[measured] Al (approximate representative value): transverse speed of sound = 3100 m/s
[measured] Ti0.889Mo0.111 (Ti-20 wt% Mo alloy, 298 K): transverse speed of sound = 2800 m/s
[measured] NaCN (Fm-3m, cubic, NaCl type (NaCN I), along [100], 293 K): transverse speed of sound = 454 m/s
[measured] Al (Fm-3m, polycrystal, fcc): transverse speed of sound = 3110 m/s